Measured properties

Task: give the experimental result for Pb(GaCl4)2 (powder).
Answer: unit cell a = 12.254 Å, b = 10.277 Å, c = 20.362 Å

Task: give the experimental result for Mn0.715V1.43Ti0.57O4 (Fd-3m, spinel, cation-deficient spinel).
Answer: unit cell a = 8.532 Å